{"formula": "NH4HCO3 (teschemacherite)", "source": "measured", "unit cell": "a = 7.29 Å, b = 10.79 Å, c = 8.76 Å"}
{"formula": "PbCrO4 (crocoite)", "source": "measured", "unit cell": "c = 6.771 Å"}
{"formula": "Co (Fm-3m, β (fcc), 298 K)", "source": "measured", "unit cell": "a = 3.548 Å"}
{"formula": "Zn3(AsO4)2(H2O)8 (köttigite)", "source": "measured", "unit cell": "a = 10.24 Å, b = 13.405 Å"}
{"formula": "Ga4Yb (Ga4Ca type)", "source": "measured", "unit cell": "a = 6.148 Å, b = 6.106 Å, c = 6.084 Å"}
{"formula": "Sm0.5Na0.5Al12O19 (P63/mmc, powder, magnetoplumbite)", "source": "measured", "unit cell": "a = 5.561 Å, c = 22.136 Å"}
{"formula": "LuNi5Ge3 (YNi5Si3 type)", "source": "measured", "unit cell": "a = 18.973 Å, b = 3.826 Å, c = 6.775 Å"}
{"formula": "PdSc2 (Fd-3m, E9_3)", "source": "measured", "unit cell": "a = 12.442 Å"}